Reported measurements

Experiments find that Fe (Armco iron, 99.75% pure, 1500 K) has a thermal conductivity of 31 W/(m K).
Experiment gives Fe3C (cementite) a thermal conductivity of 10 W/(m K).
Experiments find that Cd (hcp) has a thermal conductivity of 91.7 W/(m K).
Experiments find that TaC has a thermal conductivity of 23 W/(m K).
Experiment gives Ni (Fm-3m, fcc, 293 K) a thermal conductivity of 90.5 W/(m K).
Experiment gives Ni (313 K) a thermal conductivity of 88.7 W/(m K).
Experiments find that SiC (1273 K) has a thermal conductivity of 23.7 W/(m K).
Experiments find that Ni (293 K) has a thermal conductivity of 90 W/(m K).
Experiment gives Ag0.96Pd0.04 a thermal conductivity of 222 W/(m K).
Experiment gives (Mg0.167Co0.167Ni0.167Cu0.167Zn0.167Sb0.167)O (Fm-3m, film, rock salt, epitaxial, tetragonally distorted, equimolar cations) a thermal conductivity of 1.4 W/(m K).
Experiment gives Sb (298 K) a thermal conductivity of 24.4 W/(m K).
Experiments find that Zn0.01Sn0.99Se (polycrystal, p-type, perpendicular to pressing direction, 873 K) has a thermal conductivity of 0.73 W/(m K).
Experiments find that Al2O3 (1000 K) has a thermal conductivity of 10.5 W/(m K).
Experiment gives TiO2 (ceramic, 773 K) a thermal conductivity of 3.9 W/(m K).
Experiment gives Au0.504Ag0.496 (approximate; composition converted from weight percent, 77 K) a thermal conductivity of 24 W/(m K).
Experiment gives Nd (polycrystal, 1000 K) a thermal conductivity of 22 W/(m K).
Experiments find that Al (99.999% purity (5N), 70 K) has a thermal conductivity of 507 W/(m K).
Experiments find that Zn0.97Ni0.03O (liquid route synthesis, fine-grained, 1000 K) has a thermal conductivity of 6.5 W/(m K).
Experiment gives MgO (typical value, 373.2 K) a thermal conductivity of 38.6 W/(m K).
Experiment gives Al (hard-drawn wire) a thermal conductivity of 211 W/(m K).
Experiment gives Pt0.899Ir0.101 (approximate, composition from weight percent, 373 K) a thermal conductivity of 31.4 W/(m K).
Experiments find that Y2SiO5 (along b, 117 K) has a thermal conductivity of 10.5 W/(m K).
Experiment gives Ni (173 K) a thermal conductivity of 114 W/(m K).
Experiment gives Mo (99.9% pure) a thermal conductivity of 135 W/(m K).
Experiment gives SnSe (hole-doped with Na, total, along b, 773 K) a thermal conductivity of 0.55 W/(m K).
Experiment gives C (graphite, along c, 298 K) a thermal conductivity of 10 W/(m K).
Experiment gives BeO (ceramic, ceramic of density 2.80 g/cm3, 298 K) a thermal conductivity of 159.1 W/(m K).
Experiments find that Al2O3 (ceramic) has a thermal conductivity of 26.4 W/(m K).
Experiments find that I (293 K) has a thermal conductivity of 0.4 W/(m K).
Experiments find that Ti (1200 K) has a thermal conductivity of 22 W/(m K).
Experiments find that Si0.7Ge0.3 (lattice part, 300 K) has a thermal conductivity of 10 W/(m K).
Experiments find that TiO2 (P42/mnm, rutile, 300 K) has a thermal conductivity of 8.4 W/(m K).